WCl4 (298 K) | measured | standard entropy 47.4 cal/(mol K)
PdTe2 (298 K) | measured | standard entropy 30.25 cal/(mol K)
NiSO4(H2O)6 (α, tetragonal, 298 K) | measured | standard entropy 79.94 cal/(mol K)
CaS (crystalline solid, 298.15 K) | measured | standard entropy 13.5 cal/(mol K)
NdTe (298 K) | measured | standard entropy 23.3 cal/(mol K)
TiCl2 (298 K) | measured | standard entropy 20.88 cal/(mol K)
GeP (298 K) | measured | standard entropy 14.6 cal/(mol K)
Fe2SiO4 (Pnma, fayalite, 298 K) | measured | standard entropy 35.4 cal/(mol K)
W (298 K) | measured | standard entropy 7.83 cal/(mol K)
TlCl (298 K) | measured | standard entropy 25.6 cal/(mol K)
HgBr2 (298 K) | measured | standard entropy 40.7 cal/(mol K)
GaSb (ZnS type, 298 K) | measured | standard entropy 18.48 cal/(mol K)
PbO2 (P42/mnm, rutile, 298 K) | measured | standard entropy 17.16 cal/(mol K)
SiO2 (C2/c, coesite, 298 K) | measured | standard entropy 9.45 cal/(mol K)
Li4SiO4 (298 K) | measured | standard entropy 29 cal/(mol K)
Cs2CO3 (298 K) | measured | standard entropy 45.1 cal/(mol K)
VO (f.c.c., 298 K) | measured | standard entropy 9.32 cal/(mol K)
UO2SO4 (β, 298 K) | measured | standard entropy 37 cal/(mol K)
Pr (Solid I, 298 K) | measured | standard entropy 17.45 cal/(mol K)
Al2O3(H2O)3 (298 K) | measured | standard entropy 33.5 cal/(mol K)
FeO (298 K) | measured | standard entropy 13.4 cal/(mol K)
La2O3 (measured from 5 K, estimated entropy below, 298.15 K) | measured | standard entropy 30.43 cal/(mol K)
Hg2Cl2 (298 K) | measured | standard entropy 47 cal/(mol K)
Rh (Fm-3m, fcc) | measured | standard entropy 7.53 cal/(mol K)
Rb2CO3 (β, 298 K) | measured | standard entropy 40.9 cal/(mol K)
Cr4C (298 K) | measured | standard entropy 25.3 cal/(mol K)
PbF2 (β, 298 K) | measured | standard entropy 27.35 cal/(mol K)
CdI2 (SOL-A, 298 K) | measured | standard entropy 37.84 cal/(mol K)
Ca2SiO4(H2O)1.17 (298 K) | measured | standard entropy 38.4 cal/(mol K)
PdCl2 (orthorhombic, 298 K) | measured | standard entropy 24.8 cal/(mol K)
B2O3 (amorphous, glass, 298 K) | measured | standard entropy 18.8 cal/(mol K)
CaAl2Si2O7(OH)2(H2O) (lawsonite, 298 K) | measured | standard entropy 56.79 cal/(mol K)